compound	defect level below the conduction band (lab-measured) [eV]
Si (for Co)	0.63
GaAs (interstitial, single donor, for Cu)	0.07
Si (ion-implanted impurity, for Pb)	0.17
Si (charge transition (-/0), 20 MeV Br ion irradiated, approximate, for divacancy)	0.41